Experimental results

- Pt (mean from 0 C to an upper temperature of 600-1000 C): linear thermal expansion coefficient (measured) 11.3 10⁻⁶/K
- As50S20Se30 (amorphous): linear thermal expansion coefficient (measured) 20 10⁻⁶/K
- Si3N4 (298 to 573 K): linear thermal expansion coefficient (measured) 2.45 10⁻⁶/K
- AlN (298 to 773 K): linear thermal expansion coefficient (measured) 4.84 10⁻⁶/K
- TiN (face-centred cubic, 298 to 1273 K): linear thermal expansion coefficient (measured) 9.4 10⁻⁶/K
- Cr2(MoO4)3 (P21/c, ceramic, monoclinic, 300 to 623 K): linear thermal expansion coefficient (measured) 9.8 10⁻⁶/K
- PuC (298 to 1273 K): linear thermal expansion coefficient (measured) 10.8 10⁻⁶/K
- Al (99.99% purity, 293 to 573 K): linear thermal expansion coefficient (measured) 25.45 10⁻⁶/K
- AlN (ceramic, commercial ceramic): linear thermal expansion coefficient (measured) 3.6 10⁻⁶/K
- Au5Sn (ζ'): linear thermal expansion coefficient (measured) 18 10⁻⁶/K
- NaAl11O17 (P63/mmc, beta alumina, along a, 293 to 1178 K): linear thermal expansion coefficient (measured) 8 10⁻⁶/K
- CsI (75 K): linear thermal expansion coefficient (measured) 39.1 10⁻⁶/K
- Ba3BiB3O9 (polycrystal, crystallized glass sample): linear thermal expansion coefficient (measured) 10.9 10⁻⁶/K
- AlN (ceramic, >99.8% purity): linear thermal expansion coefficient (measured) 4.4 10⁻⁶/K
- NaAlSi2O6 (jadeite, along b, 297 to 1073 K): linear thermal expansion coefficient (measured) 10 10⁻⁶/K
- YVO4 (I41/amd, zircon, along c, 293 to 793 K): linear thermal expansion coefficient (measured) 10.1 10⁻⁶/K
- Cu (polycrystal, oxygen-free high-conductivity copper): linear thermal expansion coefficient (measured) 16.9 10⁻⁶/K
- Ti4AlN2.9 (polycrystal, 413 MAX phase): linear thermal expansion coefficient (measured) 9.7 10⁻⁶/K
- LiB3O5 (powder, orthorhombic, along a, 323 K): linear thermal expansion coefficient (measured) 108.2 10⁻⁶/K
- Au (bonding wire): linear thermal expansion coefficient (measured) 14 10⁻⁶/K
- Ni (polycrystal, commercial purity 99.55% Ni, annealed, 273 to 373 K): linear thermal expansion coefficient (measured) 13 10⁻⁶/K
- ZrP2O7 (low-temperature form, mean linear, derived from measured expansion curve): linear thermal expansion coefficient (measured) 12 10⁻⁶/K
- Al2O3 (in the basal plane, 773 K): linear thermal expansion coefficient (measured) 8.4 10⁻⁶/K
- Ca0.015Mg0.305Fe0.68SiO3 (ferrohypersthene, along a, 293 to 1123 K): linear thermal expansion coefficient (measured) 13.5 10⁻⁶/K
- Fe3Al2(SiO4)3 (Ia-3d, almandite garnet, 313 K): linear thermal expansion coefficient (measured) 8.37 10⁻⁶/K
- Cu (oxygen-free, 99.95% Cu, 298 to 873 K): linear thermal expansion coefficient (measured) 18.8 10⁻⁶/K
- V (298 K): linear thermal expansion coefficient (measured) 8.64 10⁻⁶/K
- MgO (373 K): linear thermal expansion coefficient (measured) 11 10⁻⁶/K
- ThO2 (cubic, 293 to 1273 K): linear thermal expansion coefficient (measured) 10.2 10⁻⁶/K
- Si (100 K): linear thermal expansion coefficient (measured) -0.339 10⁻⁶/K
- BeO (polycrystal, 298 to 1523 K): linear thermal expansion coefficient (measured) 9.18 10⁻⁶/K
- SrWO4 (I41/a, powder, scheelite, along c, 303 K): linear thermal expansion coefficient (measured) 13.21 10⁻⁶/K